Measured properties

Experiments find that SrTiO3 (perovskite) has a shear modulus of 117 GPa.
Experiment gives Bi a shear modulus of 12.4 GPa.
Experiment gives Cu (annealed) a shear modulus of 46.4 GPa.
Experiments find that CdS (P63mc, greenockite, 298 K) has a shear modulus of 16.9 GPa.
Experiment gives Co (P63/mmc, polycrystal, hcp) a shear modulus of 82.1 GPa.
Experiment gives Ni82P18 (amorphous, 283 K) a shear modulus of 40.8 GPa.
Experiments find that Al (polycrystal, rolled) has a shear modulus of 25 GPa.
Experiment gives Pb (low-temperature limit) a shear modulus of 10.86 GPa.
Experiments find that TiO2 (ceramic, typical, dense ceramic) has a shear modulus of 110 GPa.
Experiments find that (Mg0.85Fe0.11)2SiH0.16O4 (Fd-3m, ringwoodite, isotropic aggregate from single-crystal constants, hydrous, 298 K) has a shear modulus of 103.2 GPa.
Experiment gives PbS (galena, 298 K) a shear modulus of 31.9 GPa.
Experiments find that NbC (Fm-3m, B1, 300 K) has a shear modulus of 188 GPa.